Measured properties

[measured] InP (zincblende, 300 K): elastic constant C12 = 56.1 GPa
[measured] La3Ga5SiO14 (P321, langasite): elastic constant C12 = 104.75 GPa
[measured] CsGa(SO4)2(H2O)12 (alum): elastic constant C12 = 15.33 GPa
[measured] Ca1.44Mg0.84Fe0.69Mn0.03Al2Si3O12 (garnet, 298 K): elastic constant C12 = 100.4 GPa